Laboratory data

| composition | superconducting temperature [K], measured |
|---|---|
| Mo | 0.95 |
| Bi1.84Pb0.34Sr1.91Ca2.03Cu3.06O10 (polycrystal) | 112 |